Table 8. Energy gap of some solids
Material	$E_g$ (eV)
zirconium trisulphide	2.1
Re₂Zr	0
zirconium tungstate (ZrW₂O₈)	4.0
Zr0.25Nb0.75	0
zirconium(IV) oxide (ZrO₂)	5.8
W₂Zr	0